Reported measurements

[measured] Sb2S3 (printed as specific gravity, 293 K): density = 4.6 g/cm³
[measured] B2S3 (amorphous, vitreous): density = 1.55 g/cm³
[measured] Ni0.588Fe0.412 (composition converted from weight percent): density = 8.35 g/cm³
[measured] NH4B(CN)4 (tetragonal, calculated from X-ray cell): density = 1.177 g/cm³
[measured] Al2O3 (R-3c, corundum, 298 K): density = 4 g/cm³
[measured] Al2SiO5 (kyanite, 298 K): density = 3.674 g/cm³
[measured] Pb4V6O16(SeO3)3(H2O) (monoclinic, calculated from X-ray cell): density = 5.447 g/cm³
[measured] MgTh(NO3)6(H2O)8: density = 2.44 g/cm³
[measured] KMgCl3(H2O)6 (Pban, carnallite): density = 1.602 g/cm³
[measured] Sn (I41/amd, white tin, 77 K): density = 7.367 g/cm³
[measured] MoCl3 (298 K): density = 3.714 g/cm³
[measured] SnTe (cubic, 150 K): density = 6.464 g/cm³
[measured] Mg3Si4O10(OH)2 (talc, specific gravity): density = 2.82 g/cm³
[measured] MgAl2(SO4)4(H2O)22 (P2/m, pickeringite, measured specific gravity): density = 1.76 g/cm³
[measured] GeTe (298 K): density = 6.19 g/cm³
[measured] Cu0.787Ni0.213: density = 8.96 g/cm³